Measured properties

When SnWO4 (powder, β, microcubes) is measured, the optical gap is 2.91 eV.
When GaP0.76Sb0.24 (absorption spectra) is measured, the optical gap is 1.62 eV.
When Ga2Te3 (α, sphalerite) is measured, the optical gap is 1.22 eV.
When Si0.857H0.143 (amorphous, film, a-Si:H, 14.3 at.% H, sputtered at 200 W, PPES) is measured, the optical gap is 1.7 eV.